Experimental results

InAs (F-43m, zincblende, for As) | measured | diffusion prefactor D0 3e+07 cm²/s
Fe (for C, 889 to 1117 K) | measured | diffusion prefactor D0 2.2 cm²/s
Fe (Im-3m, α, for H, 423 to 1173 K) | measured | diffusion prefactor D0 0.000885 cm²/s
U0.3Zr0.7 (γ, interdiffusion, for Zr, 1223 to 1348 K) | measured | diffusion prefactor D0 5.5e-05 cm²/s
Pb0.9Bi0.1 (for Pb) | measured | diffusion prefactor D0 26 cm²/s
SiC (from vapor phase, for Ga) | measured | diffusion prefactor D0 0.17 cm²/s
U (polycrystal, gamma, for Cr, 1070 to 1310 K) | measured | diffusion prefactor D0 0.00537 cm²/s
KCl (pure crystal, self-diffusion, for K) | measured | diffusion prefactor D0 0.04 cm²/s
BeO (P63mc, wurtzite, for Be, 1473 to 2073 K) | measured | diffusion prefactor D0 0.00249 cm²/s
ZnS (depends on firing atmosphere, for S) | measured | diffusion prefactor D0 21600 cm²/s
Al2O3 (self-diffusion, above 1600 C, for O) | measured | diffusion prefactor D0 1900 cm²/s
Al (fcc, for Al) | measured | diffusion prefactor D0 1.71 cm²/s
Cu (polycrystal, extrapolated to zero solute, for Ti, 973 to 1283 K) | measured | diffusion prefactor D0 0.693 cm²/s
Fe (Im-3m, α (bcc), for N) | measured | diffusion prefactor D0 0.0066 cm²/s
SiO2 (amorphous, film, B oxide vapour source in N2, B about 1e20 cm-3, for B) | measured | diffusion prefactor D0 7.23e-06 cm²/s
SiO2 (amorphous, film, PECVD oxide, Cu ions, for Cu) | measured | diffusion prefactor D0 2.59e-05 cm²/s
Au (polycrystal, for Co, 973 to 1323 K) | measured | diffusion prefactor D0 0.22 cm²/s
Ag0.9979Pb0.0021 (for Ag, 973 to 1073 K) | measured | diffusion prefactor D0 0.22 cm²/s
Ni0.7918Mn0.1824Sn0.0258 (for Mn) | measured | diffusion prefactor D0 37.4 cm²/s
Co (polycrystal, 1133 K to Curie temperature, for Mn) | measured | diffusion prefactor D0 0.0315 cm²/s
Ce (γ, for Au, 823 to 973 K) | measured | diffusion prefactor D0 0.0044 cm²/s
Cu9S5 (digenite, for Cu) | measured | diffusion prefactor D0 0.036 cm²/s
Zr0.86Al0.14 (β, chemical interdiffusion, Zr-Zr2Al3 diffusion couple, for Al) | measured | diffusion prefactor D0 0.08 cm²/s
Ta (for D) | measured | diffusion prefactor D0 0.00046 cm²/s
Fe (Fm-3m, γ, fcc, for Cu) | measured | diffusion prefactor D0 4.16 cm²/s
Ag (for S, 873 to 1173 K) | measured | diffusion prefactor D0 1.7 cm²/s
Nb0.15Ti0.85 (polycrystal, for Nb, 1123 to 1573 K) | measured | diffusion prefactor D0 0.0015 cm²/s
Nb0.03U0.97 (γ, intrinsic diffusion coefficient of U, for U, 966 to 1298 K) | measured | diffusion prefactor D0 0.00382 cm²/s
Ti0.85Nb0.15 (for Fe, 1123 to 1523 K) | measured | diffusion prefactor D0 0.0079 cm²/s
Ti0.903Mn0.097 (for Ti) | measured | diffusion prefactor D0 0.019 cm²/s
Zn (for Zn) | measured | diffusion prefactor D0 0.1 cm²/s
InP (for Co, 873 to 1223 K) | measured | diffusion prefactor D0 0.9 cm²/s